Some typical values of the band gap are 0.95 eV for copper indium ditelluride (CuInTe₂) and 1.2 eV for CuTe₂Br.